Experimental results

Experiment gives La(Ni0.9Al0.1)13 a Curie temperature of 13 K.

Experiment gives Fe0.5Cu0.5Cr2S4 (powder) a Curie temperature of 340 K.

Experiment gives BiMnO3 (monoclinically distorted perovskite) a Curie temperature of 100 K.

Experiment gives Gd2Fe14C a Curie temperature of 643 K.

Experiment gives U3Bi4 a Curie temperature of 112 K.

Experiments find that La0.7Ca0.3MnO3 (orthorhombic perovskite, at 500 Oe) has a Curie temperature of 218 K.

Experiment gives UAs0.6Se0.4 (approximate) a Curie temperature of 140 K.

Experiments find that HoMo6S8 (onset of ferromagnetic order on cooling, zero field) has a Curie temperature of 0.6 K.